Measured properties

Experiments find that CuGaSe2 (shallow acceptor, for Cu vacancy) has a defect level above the valence band of 60 meV.